Reported measurements

Q: What mean surface energy has been measured for Cu (linearly extrapolated to 0 K from measurements near melting point)?
A: 2.04 J/m².

Q: What mean surface energy has been measured for Ag (polycrystal)?
A: 1.12 J/m².

Q: What mean surface energy has been measured for Al?
A: 0.98 J/m².

Q: What mean surface energy has been measured for Fe2O3 (maghemite (γ, defect spinel))?
A: 0.8 J/m².

Q: What mean surface energy has been measured for Co (solid-vapour, near melting point)?
A: 1.95 J/m².

Q: What mean surface energy has been measured for K?
A: 0.12 J/m².

Task: give the experimental result for Cu (1123 K).
Answer: mean surface energy 1.67 J/m²

Q: What mean surface energy has been measured for Pb (in vacuum or Ar, 590 K)?
A: 0.61 J/m².

Q: What mean surface energy has been measured for V (Im-3m, bcc)?
A: 2.5 J/m².

Q: What mean surface energy has been measured for Cu (in helium or hydrogen, 1279 K)?
A: 1.72 J/m².

Task: give the experimental result for Al2O3 (from equilibrium with liquid platinum).
Answer: mean surface energy 0.77 J/m²

Q: What mean surface energy has been measured for Cu0.8Au0.2 (1123 K)?
A: 1.16 J/m².

Q: What mean surface energy has been measured for ZrO2 (powder, monoclinic, surface enthalpy, hydrated surface, from nanoparticles)?
A: 2.9 J/m².

Task: give the experimental result for Al.
Answer: mean surface energy 1.1 J/m²

Q: What mean surface energy has been measured for MgO (1773 K)?
A: 1.2 J/m².

Q: What mean surface energy has been measured for W (solid at melting point)?
A: 2.65 J/m².